Laboratory data

Experiments find that P (white (P4), 300 K) has a thermal conductivity of 0.23 W/(m K).
Experiment gives SiO2 (amorphous, fused silica, fibre) a thermal conductivity of 1.1 W/(m K).
Experiments find that Zr0.5Hf0.5Ni0.5Pd0.5Sn0.99Sb0.01 (half-Heusler, lattice part, approximate, 800 K) has a thermal conductivity of 2 W/(m K).
Experiment gives LiYF4 (along a, 202 K) a thermal conductivity of 8.3 W/(m K).